Experimental results

TiO2 (P42/mnm, rutile) by measurement -> pressure derivative of the bulk modulus 6.76
H2O (ice VIII, extrapolated to zero pressure, same equation of state taken for ice VII and VIII, 100 K) by measurement -> pressure derivative of the bulk modulus 4.48
Al (Fm-3m, fcc) by measurement -> pressure derivative of the bulk modulus 5.8
Ar (solid, 4 K) by measurement -> pressure derivative of the bulk modulus 7.2
Ne (solid, 20 K) by measurement -> pressure derivative of the bulk modulus 8.5
Ni(OH)2 by measurement -> pressure derivative of the bulk modulus 4.7
InTe (6-coordinate) by measurement -> pressure derivative of the bulk modulus 2.3
MgO (isothermal, equation-of-state fit, 300 K) by measurement -> pressure derivative of the bulk modulus 3.99
CaF2 (195 K) by measurement -> pressure derivative of the bulk modulus 4.757
NaF (villiaumite) by measurement -> pressure derivative of the bulk modulus 4.9
MgO (adiabatic modulus) by measurement -> pressure derivative of the bulk modulus 4.27
KBr (298 K) by measurement -> pressure derivative of the bulk modulus 5.4
ZnAl2O4 (Fd-3m, gahnite, adiabatic, natural crystal) by measurement -> pressure derivative of the bulk modulus 4.8
BaFI by measurement -> pressure derivative of the bulk modulus 5
Mg2SiO4 (Pnma, powder, forsterite) by measurement -> pressure derivative of the bulk modulus 3.98
C (Fd-3m, diamond) by measurement -> pressure derivative of the bulk modulus 3.6